Values from experiment

## Ni (polycrystal, 99.5% commercial purity)
Measured results
Young's modulus: 207 GPa

## PbZr0.45Ti0.55O3 (ceramic)
Measured results
Young's modulus: 71 GPa

## SiC (ceramic, pressureless sintered, 293 K)
Measured results
Young's modulus: 410 GPa

## Fe80Si10B10 (amorphous)
Measured results
Young's modulus: 158 GPa

## Mo (polycrystal, bcc, 293 K)
Measured results
Young's modulus: 324.8 GPa

## Ta
Measured results
Young's modulus: 184.66 GPa

## Ta (bcc, average)
Measured results
Young's modulus: 186 GPa

## W (fibre, 13 um diameter)
Measured results
Young's modulus: 413 GPa

## Pr (derived from other measured elastic data)
Measured results
Young's modulus: 35.2 GPa

## BN (ceramic, hexagonal, hot-pressed, parallel direction)
Measured results
Young's modulus: 84 GPa

## NbB2
Measured results
Young's modulus: 630 GPa

## Al2O3 (ceramic, 99.5% pure, under 1% porosity)
Measured results
Young's modulus: 360 GPa

## Tl
Measured results
Young's modulus: 7.85 GPa

## Zr (hexagonal)
Measured results
Young's modulus: 88 GPa

## LaFeO3 (ceramic)
Measured results
Young's modulus: 213 GPa

## Ag (minimum over directions, along [100])
Measured results
Young's modulus: 43.15 GPa

## TlBr0.42I0.58 (cubic)
Measured results
Young's modulus: 15.85 GPa

## Ti (polycrystal, annealed, commercial purity)
Measured results
Young's modulus: 120 GPa

## KAl2(AlSi3O10)(OH)2 (muscovite)
Measured results
Young's modulus: 172 GPa

## SiC (ceramic, sintered, typical commercial, 3.1 g/cm3, 1673 K)
Measured results
Young's modulus: 372 GPa

## SiO2 (amorphous)
Measured results
Young's modulus: 68.6 GPa

## CrN (film, fcc, single layer on steel substrate)
Measured results
Young's modulus: 217 GPa

## Y3Al5O12 (along [111])
Measured results
Young's modulus: 279.9 GPa

## Ni (polycrystal, annealed, 99.92% Ni)
Measured results
Young's modulus: 200 GPa

## Cu (film, thin-film value used as simulation input)
Measured results
Young's modulus: 104.2 GPa

## Mo (typical value, 298 K)
Measured results
Young's modulus: 324 GPa

## BaTiO3 (ceramic)
Measured results
Young's modulus: 106 GPa

## Cu (Fm-3m, fcc, 293 K)
Measured results
Young's modulus: 110.2 GPa

## TlBr0.42I0.58 (Pm-3m, CsCl type)
Measured results
Young's modulus: 15.85 GPa

## Se (helical chain, in the basal plane, 300 K)
Measured results
Young's modulus: 13 GPa

## GeS2 (amorphous)
Measured results
Young's modulus: 20 GPa

## Si3N4 (ceramic, hot pressed, 298 K)
Measured results
Young's modulus: 314 GPa